The accepted value for the gap of dithulium trisulfide is about 2.43 eV.

NaCu5S3 is known to have a gap of 0.49 eV.

The gap of elemental sulfur (S) is 2.6 eV.

The gap in Li2SnS3 amounts to 2.38 eV.

CsCuS6 is characterized by a gap of about 2.2 eV.

Zirconium trisulfide is known to have a gap of 2.1 eV.